NiP2 (powder, PdP2 type, mC12, shorter of two P-P bonds, for P-P) by measurement -> bond length 2.2 Å
YBa2Cu3O6.40 (P4/mmm, powder, tetragonal, Ba-O4 bond, for Ba-O, 296 K) by measurement -> bond length 2.77 Å